Laboratory data

- Rh1.2Co0.8MnSn (Fm-3m, L2_1 Heusler): magnetic order (experimental) ferromagnetic
- Lu2Fe17 (5 K): magnetic order (experimental) ferromagnetic
- MnFeF5(H2O)2 (powder, 3D frustrated, triangle configuration, 1.5 K): magnetic order (experimental) ferrimagnetic
- Fe7S8 (NiAs-type): magnetic order (experimental) ferrimagnetic
- MnO2 (α, bulk): magnetic order (experimental) antiferromagnetic
- HoZn2 (Imma, KHg2 type): magnetic order (experimental) antiferromagnetic
- Y2Fe13.72Si0.28B (P42/mnm, 8 K): magnetic order (experimental) ferromagnetic
- Ru2MnGe: magnetic order (experimental) antiferromagnetic
- Ho0.1Dy0.9: magnetic order (experimental) ferromagnetic
- EuFe2As2 (I4/mmm, ThCr2Si2 type, Eu2+ moments): magnetic order (experimental) antiferromagnetic
- PuAs: magnetic order (experimental) ferromagnetic
- YbFe2Si2: magnetic order (experimental) antiferromagnetic
- NpAsS (P4/nmm, ZrSiS type): magnetic order (experimental) ferromagnetic
- CuFeO2 (delafossite): magnetic order (experimental) antiferromagnetic
- Li3Mg2RuO6 (Fddd, ordered NaCl type, Fddd): magnetic order (experimental) antiferromagnetic
- BiFeO3 (R3c, rhombohedrally distorted perovskite, with parasitic weak magnetism): magnetic order (experimental) antiferromagnetic
- HoCo4B: magnetic order (experimental) ferrimagnetic
- CrOBr (bulk, orthorhombic layered): magnetic order (experimental) antiferromagnetic
- CeRh0.25Pd0.75Sn: magnetic order (experimental) antiferromagnetic
- Bi2Sr2ErCu2O8: magnetic order (experimental) antiferromagnetic
- YbRh2Si2 (weak order): magnetic order (experimental) antiferromagnetic
- UIr2Ge2 (P4/nmm, high-temperature, CaBe2Ge2 type): magnetic order (experimental) antiferromagnetic
- HoNi2B2C (coexisting with superconductivity): magnetic order (experimental) antiferromagnetic
- BaMn0.99Co0.01F4 (spins along a axis): magnetic order (experimental) antiferromagnetic
- Mn3Cu0.85Ge0.15N (Pm-3m, powder, cubic antiperovskite): magnetic order (experimental) antiferromagnetic
- EuB6 (Pm-3m, powder, CaB6 type): magnetic order (experimental) ferromagnetic
- La0.625Ca0.375MnO3: magnetic order (experimental) ferromagnetic
- ErCrO3 (orthorhombic): magnetic order (experimental) antiferromagnetic
- Sc2FeRuRh4B2: magnetic order (experimental) ferromagnetic
- Fe0.69Mn0.31 (cubic): magnetic order (experimental) antiferromagnetic
- Gd5Ge2Si1.54Sn0.46 (Gd5Si4-type orthorhombic (type I)): magnetic order (experimental) ferromagnetic
- Fe7S8 (4C pyrrhotite, monoclinic): magnetic order (experimental) ferrimagnetic